Values from experiment

formula, source, transition pressure [GPa]
"Eu (Im-3m, cI2-W type, to hP2-Mg type, 298 K)", experimental, 12
"TiO2 (P42/mnm, rutile, to high-pressure phase, under shock loading, single shot, along [110])", experimental, 17
"Li (oC40, to oC24)", experimental, 86
"Sn (Im-3m, Sn-V, bcc, to hcp Sn-VI; lower stability limit of new phase, 298 K)", experimental, 157
"Ge0.375Pb0.625Te (β, to orthorhombic γ phase)", experimental, 4.3
"AlN (P63mc, wurtzite, tentatively to NaCl structure)", experimental, 21
"CdTe (cinnabar, to NaCl structure, approximate)", experimental, 3.5
"KI (Fm-3m, NaCl type, to CsCl structure, 293 to 473 K)", experimental, 1.8
"SiC (F-43m, 3C (zinc-blende, B3), to rocksalt (B1), on compression, 298 K)", experimental, 100
"KI (Fm-3m, NaCl type, to CsCl structure)", experimental, 1.9
"In2O3 (Ia-3, bixbyite, to corundum type R-3c, 1273 K)", experimental, 6.5
"CuMoO4 (α, to γ-CuMoO4, 298 K)", experimental, 0.2